formula & method & cohesive energy [eV per atom] \\
\hline
C (diamond) & experiment & 7.4 \\
HgCl2 & experiment & 1.8 \\
Si & experiment & 4.7 \\
Fe (heat of vaporization at room temperature, 298 K) & experiment & 4.2 \\
Kr (fcc) & experiment & 0.11 \\
In (enthalpy of sublimation) & experiment & 2.5 \\
Ag (Fm-3m, fcc) & experiment & 2.9 \\
Ca (fcc) & experiment & 1.8 \\
B (rhombohedral) & experiment & 5.8 \\
Ca (0 K) & experiment & 1.8 \\
Ti4O7 (triclinic, 0 K) & experiment & 6.6 \\
Mg (heat of sublimation at 298 K, 298 K) & experiment & 1.6 \\
HfN (Fm-3m, NaCl type) & experiment & 8 \\
Ge (0 K) & experiment & 3.9 \\
NaBr (Fm-3m, NaCl structure) & experiment & 3 \\
CaBr2 & experiment & 4 \\
Zr (heat of sublimation to atoms) & experiment & 6.3 \\
NaCl (Fm-3m, rock-salt) & experiment & 3.4 \\
Sb (standard sublimation enthalpy) & experiment & 2.7 \\
Ir (heat of sublimation at 298 K, 298 K) & experiment & 6.9 \\
Si (at 0 K) & experiment & 4.6 \\
YC2 (tetragonal, atomization energy from thermochemical data at 298 K, 298 K) & experiment & 6.8 \\
Rb (sublimation energy at room temperature, 298 K) & experiment & 0.82 \\
BaI2 & experiment & 3.5 \\